Measured properties

As measured, Mg2SiO4 (β-phase, from room-temperature elastic moduli, elastic, 298 K) is found to have a Debye temperature of 888 K. As measured, Er0.86Gd0.14Al2 (Fd-3m, polycrystal, MgCu2 type, Debye plus linear term fitted above Curie point, calorimetric) is found to have a Debye temperature of 330 K. As measured, Au (from T^3 range at low temperature, calorimetric) is found to have a Debye temperature of 165 K. As measured, Sn (from heat capacity at moderate temperatures, calorimetric) is found to have a Debye temperature of 165 K. Zr was studied experimentally, and its Debye temperature equals 250 K. Mn (from heat capacity near T = half theta, calorimetric) was studied experimentally, and its Debye temperature equals 420 K. As measured, V (low temperature limit) is found to have a Debye temperature of 380 K. As measured, CdTe (from elastic constants, elastic) is found to have a Debye temperature of 164 K. As measured, Si is found to have a Debye temperature of 668 K. In (low-temperature limit, calorimetric) was studied experimentally, and its Debye temperature equals 112 K. Mg42Y8Zn50 (F-type icosahedral quasicrystal, calorimetric) was studied experimentally, and its Debye temperature equals 325 K. Eu8Ga16Ge30 (type-VIII clathrate, calorimetric) was studied experimentally, and its Debye temperature equals 364 K.